Experiment gives Cu2GeS3 (polycrystal, high-temperature cubic) a linear thermal expansion coefficient of 7.2 10⁻⁶/K.

Experiments find that Zn (633 K) has a linear thermal expansion coefficient of 37.3 10⁻⁶/K.

Experiment gives SiC (P63mc, 6H, along a, 1273 K) a linear thermal expansion coefficient of 5.2 10⁻⁶/K.

Experiments find that Al2TiO5 (orthorhombic, along c, 298 to 1273 K) has a linear thermal expansion coefficient of 20.8 10⁻⁶/K.